Reported measurements

PrNi2Sn2 (I4/mmm, CeAl2Ga2 type) was studied experimentally, and its unit cell equals a = 4.43 Å, c = 10.13 Å. As measured, MoB (β, orthorhombic) is found to have a unit cell of a = 3.16 Å, c = 3.08 Å. As measured, Sc2Ni (Fd-3m, Ti2Ni type) is found to have a unit cell of a = 12.12 Å. FeBr2 (P-3m1, CdI2 type) was studied experimentally, and its unit cell equals a = 3.74 Å.